[measured] U0.98Th0.02Al2 (Curie-Weiss fit above 60 K): Curie-Weiss temperature = -237 K
[measured] FeSO4(H2O)7: Curie-Weiss temperature = -1 K
[measured] CaRuO3 (Pnma, perovskite): Curie-Weiss temperature = -138 K
[measured] SmOs2Si2: Curie-Weiss temperature = 12 K
[measured] Ti6O11 (Curie-Weiss fit above the transition up to 500 K, with temperature-independent term): Curie-Weiss temperature = -18 K
[measured] Ce3PtIn11 (P4/mmm, in the basal plane): Curie-Weiss temperature = -64 K
[measured] SmNi4B (modified Curie-Weiss fit): Curie-Weiss temperature = 44 K
[measured] CuSO4(H2O)5: Curie-Weiss temperature = -0.7 K
[measured] Ti(NH3)6Cl3: Curie-Weiss temperature = -48 K
[measured] MnS2: Curie-Weiss temperature = -592 K
[measured] CuClLa(Nb0.4Ta0.6)2O7 (P4/mmm): Curie-Weiss temperature = -3.1 K
[measured] HoRh2Ge2: Curie-Weiss temperature = -27 K
[measured] Ti2FeRu4RhB2 (P4/mbm, fit above 250 K): Curie-Weiss temperature = 175 K
[measured] UBe13 (Fm-3c, polycrystal, NaZn13 type, Curie-Weiss fit below 200 K): Curie-Weiss temperature = -110 K
[measured] ZnFeMnO4 (spinel, Curie-Weiss fit 300-900 K): Curie-Weiss temperature = -135 K
[measured] Zn0.4Ni0.6Cr2O4: Curie-Weiss temperature = -870 K
[measured] NdRhIn5 (along [100]): Curie-Weiss temperature = -32 K
[measured] Mn0.052Cu0.948 (approximate, spin-glass alloy): Curie-Weiss temperature = 2 K
[measured] GdRh2Si2 (in the basal plane): Curie-Weiss temperature = 9.2 K
[measured] HoNi1.09Al0.91 (P-62m, Fe2P type): Curie-Weiss temperature = 12 K
[measured] CeRhGe3 (I4mm, BaNiSn3 type): Curie-Weiss temperature = -28 K
[measured] CeB6: Curie-Weiss temperature = -76 K
[measured] DyNi2B2C (along c): Curie-Weiss temperature = -3 K
[measured] Gd3Ga5O12 (Ia-3d, garnet, 5 to 20 K): Curie-Weiss temperature = -2.3 K
[measured] CaLa0.5Y0.5MnTiO6 (distorted perovskite): Curie-Weiss temperature = 95 K
[measured] Ti5O9 (Curie-Weiss fit above the transition up to 500 K, with temperature-independent term): Curie-Weiss temperature = 47 K
[measured] (Mo0.6Pd0.4)0.99Fe0.01 (bcc, 1% Fe dissolved in the alloy, Curie-Weiss fit after subtracting host susceptibility): Curie-Weiss temperature = -5 K
[measured] EuZn (Pm-3m, CsCl type): Curie-Weiss temperature = 14 K
[measured] CrF3: Curie-Weiss temperature = -124 K